Values from experiment

| compound | melting point [°C], experimental |
|---|---|
| MgSO4(H2O)7 | 54 |
| HNO3 (P21/c, monoclinic) | -41.6 |